Laboratory data

Q: What density has been measured for KAl3(SO4)2(OH)6 (alunite)?
A: 2.71 g/cm³.

Task: give the experimental result for CaFeSiO4 (Pnma, kirschsteinite, olivine type, synthetic, from X-ray cell).
Answer: density 3.56 g/cm³

Task: give the experimental result for CaSO4 (anhydrite, specific gravity, rounded).
Answer: density 3 g/cm³

Task: give the experimental result for Cs7Fe7O2(AsO4)8 (P21/c).
Answer: density 4.298 g/cm³

Task: give the experimental result for NH4ClO3 (solid).
Answer: density 1.93 g/cm³

Task: give the experimental result for YbH2 (β).
Answer: density 8.02 g/cm³

Q: What density has been measured for Fe3(AsO4)2(H2O)8 (symplesite)?
A: 3.01 g/cm³.

Task: give the experimental result for Ti (293 K).
Answer: density 4.502 g/cm³

Q: What density has been measured for Cu2CoSnS4 (tetragonal, calculated from lattice parameters)?
A: 4.56 g/cm³.

Q: What density has been measured for Pb5(VO4)3Cl (vanadinite)?
A: 6.88 g/cm³.

Task: give the experimental result for As (gray, 298 K).
Answer: density 5.778 g/cm³

Task: give the experimental result for Ca5(SiO4)2(SO4) (ternesite).
Answer: density 2.95 g/cm³

Q: What density has been measured for MgAl2O4 (spinel)?
A: 3.57 g/cm³.

Q: What density has been measured for CaS2O6(H2O)4 (rhombohedral)?
A: 2.18 g/cm³.

Q: What density has been measured for C (ceramic, graphite, 0 to 5% porosity)?
A: 2.22 g/cm³.

Task: give the experimental result for Pd (initial density of shock-wave samples).
Answer: density 11.95 g/cm³